Values from experiment

According to lab measurements, BaFeSi4O10 (gillespite, relative to iron metal; square planar Fe2+ site, for Fe) has an isomer shift of 0.75 mm/s.
In the laboratory, SrFe3Cr9O19 (4f1 site, relative to Rh, paramagnetic, for Fe, 467 K) shows an isomer shift of 0.11 mm/s.